Laboratory data

Experiment gives La2Ni2Mg (P4/mbm, Mo2FeB2 type) a unit cell of c = 3.944 Å.
Experiment gives Ba2Zn(P3O9)2(H2O)10 a unit cell of a = 26.52 Å, b = 7.625 Å, c = 12.92 Å.
Experiments find that AgGaS2 has a unit cell of c = 10.304 Å.
Experiment gives FeAsS (arsenopyrite, natural crystal, slightly As-rich) a unit cell of a = 5.759 Å.
Experiments find that LaAs (Fm-3m, NaCl type) has a unit cell of a = 6.125 Å.
Experiment gives CaTb0.5Nb0.5O3 (monoclinic perovskite) a unit cell of a = 4.03 Å, b = 4.03 Å, c = 4.03 Å.
Experiments find that Na2CsC60 (fcc, sample No. 1, nominal composition) has a unit cell of a = 14.132 Å.
Experiment gives La0.75Al0.25FeO3 (powder) a unit cell of a = 5.543 Å, b = 7.84 Å, c = 5.544 Å.
Experiment gives NaTaO3 (perovskite, cubic perovskite cell) a unit cell of a = 3.89 Å.
Experiment gives KNi(H2O)2BP2O8(H2O) (hexagonal) a unit cell of a = 9.392 Å, c = 15.842 Å.
Experiments find that Mg4(PO4)2(OH)F (althausite) has a unit cell of a = 8.258 Å, b = 6.054 Å, c = 14.383 Å.
Experiment gives Ca10(PO4)6CO3 (monoclinic A-type carbonate apatite, b about 2a, gamma 120.36 deg; typically 90-95% of theoretical CO2) a unit cell of a = 9.557 Å.
Experiment gives La0.66(Pb0.67Ca0.33)0.34MnO3 (pseudo-orthorhombic) a unit cell of a = 5.472 Å, b = 5.526 Å, c = 7.794 Å.
Experiment gives P4O10 (O-form, orthorhombic) a unit cell of a = 16.3 Å, b = 8.12 Å, c = 5.25 Å.
Experiments find that AgPbSbS3 (freieslebenite, monoclinic) has a unit cell of a = 7.518 Å.
Experiment gives Pt2Ge (P-62m, Fe2P type) a unit cell of a = 6.683 Å, c = 3.527 Å.
Experiments find that CdSO4(H2O) (monoclinic) has a unit cell of b = 7.541 Å.
Experiment gives Nb4Fe2N (η nitride, Nb-rich limit of homogeneity range) a unit cell of a = 11.42 Å.
Experiments find that ThRu (CrB type) has a unit cell of a = 3.878 Å, b = 11.29 Å, c = 4.071 Å.
Experiment gives RhSbTe (pyrite type, 298 K) a unit cell of a = 6.392 Å.
Experiment gives Nd3Co3Ga (W3CoB3 type) a unit cell of a = 4.208 Å, b = 10.24 Å, c = 13.24 Å.
Experiment gives WTe2 (orthorhombic) a unit cell of a = 6.282 Å, b = 3.496 Å, c = 14.07 Å.
Experiments find that K(UO2)(PO4)(H2O)3 (P4/ncc, meta-ankoleite) has a unit cell of a = 6.994 Å, c = 17.784 Å.
Experiment gives (H3O)2Mg(UO2)2(SiO4)2(H2O)4 (sklodowskite) a unit cell of a = 17.382 Å, b = 7.047 Å, c = 6.61 Å.
Experiments find that Mg2SnS4 (orthorhombic) has a unit cell of b = 7.511 Å.
Experiments find that SnO2 (P42/mnm, rutile) has a unit cell of a = 4.74 Å, c = 3.19 Å.
Experiment gives Ti2Cu3 (P4/nmm, Ti2Cu3 type) a unit cell of c = 13.95 Å.
Experiments find that Sr1.312Pb0.688GeSe4 (orthorhombic) has a unit cell of a = 10.312 Å, b = 10.393 Å, c = 7.421 Å.
Experiment gives Ca2Pt3Ga (R-3m, Y2Rh3Ge type, 298 K) a unit cell of a = 5.576 Å, c = 12.388 Å.
Experiments find that NdPO4 (monazite, P21/n setting) has a unit cell of a = 6.732 Å, b = 6.93 Å, c = 6.383 Å.
Experiments find that SrFe12O19 (P63/mmc, magnetoplumbite) has a unit cell of a = 5.885 Å.
Experiment gives Ba(Ca0.5U0.5)O3 ((NH4)3FeF6 type) a unit cell of a = 8.67 Å.